Experimental results

## Fe (398 K)
Lab-measured results
thermal conductivity: 68 W/(m K)

## Be3Al2Si6O18 (beryl, natural aquamarine, along c, 422 K)
Lab-measured results
thermal conductivity: 5.4 W/(m K)

## Bi2S3 (Pnma, polycrystal, lattice part, doped with 0.5 wt% SnI4, 673 K)
Lab-measured results
thermal conductivity: 0.54 W/(m K)

## Fe (1803 K)
Lab-measured results
thermal conductivity: 36 W/(m K)